By experiment, one obtains for Si (amorphous, film, Tauc gap, sputtered, unhydrogenated, density 2.29 g/cm3) an optical gap of 1.26 eV.
Measurements on CdGa2Se4 (in the basal plane) yield an optical gap of 2.57 eV.
By experiment, one obtains for CdS (film, absorption onset of chemical bath deposited layer) an optical gap of 2.4 eV.
By experiment, one obtains for Si (amorphous, film, hydrogenated (a-Si:H), undoped) an optical gap of 1.74 eV.
By experiment, one obtains for SnO2 (film, doped with 3 wt% Sb) an optical gap of 3.72 eV.
By experiment, one obtains for LaCuSO (reflectivity) an optical gap of 3.1 eV.
Measurements on InGaZnO4 yield an optical gap of 3.4 eV.
By experiment, one obtains for ZnO (film, magnetron-sputtered polycrystalline films, optical absorption, 298 K) an optical gap of 3.3 eV.
By experiment, one obtains for CuCrO2 (film, Mg-doped, p-type, RF sputtered) an optical gap of 3.1 eV.
Measurements on GaN (film, approximate band edge, film suggested to be mainly zincblende, photocurrent spectroscopy) yield an optical gap of 3.3 eV.
By experiment, one obtains for CeO2 (Fm-3m, fluorite) an optical gap of 3.19 eV.
By experiment, one obtains for CuInTe2 (direct, n-type, In-doped, optical absorption, 300 K) an optical gap of 0.97 eV.
By experiment, one obtains for MoO3 (approximate) an optical gap of 3.05 eV.
Measurements on Bi2O3 (powder, undoped, diffuse reflectance spectroscopy) yield an optical gap of 2.85 eV.
Measurements on Cs2AgF4 (optical absorption) yield an optical gap of 2.2 eV.
By experiment, one obtains for B0.91H0.09 (amorphous, film, a-B:H, 9 at% H) an optical gap of 1.1 eV.